Experimental results

- BaS2O6(H2O)2: unit cell (lab-measured) a = 12.538 Å, b = 6.658 Å, c = 9.2 Å